Task: give the experimental result for CuCr2Te4.
Answer: Curie temperature 329 K

Task: give the experimental result for CrO2.
Answer: Curie temperature 397 K

Q: What Curie temperature has been measured for Mn1.01Fe1.99O3.999?
A: 587 K.

Q: What Curie temperature has been measured for Y4Co3 (amorphous, film)?
A: 450 K.